Values from experiment

- Ba2Ti9O20 (dielectric resonator, microwave frequency): static permittivity (experimental) 34.6
- Ba4.2(Sm0.7La0.3)9.2Ti18O54 (ceramic, at 3.44 GHz): static permittivity (experimental) 88
- LiNbO3 (approximate, at 1 MHz, along a, 298 K): static permittivity (experimental) 80
- CdSe (hexagonal, in the basal plane): static permittivity (experimental) 9.7
- Nd(Mg0.43Ca0.07Sn0.5)O3 (at microwave frequencies (GHz)): static permittivity (experimental) 19.51
- BN (ceramic, at 1 MHz, typical value for ceramic, 298 K): static permittivity (experimental) 4.2
- BaTiO3 (ceramic, perovskite, poled ceramic, sample II, perpendicular to poling axis, constant stress, in the basal plane, 298 K): static permittivity (experimental) 1450
- HfS2 (in the basal plane): static permittivity (experimental) 23.1